Reported measurements

Ca5H2(AsO4)4(H2O)4 (sainfeldite) | measured | density 3.04 g/cm³
Hf2Be21 | measured | density 4.25 g/cm³
GeO2 (hexagonal quartz-like) | measured | density 4.28 g/cm³
Dy (293.2 K) | measured | density 8.556 g/cm³